| Compound | Bandgap (eV) |
|---|---|
| SrS | 4.1 |
| Sr₂Sb₂O₇ | 4.0 |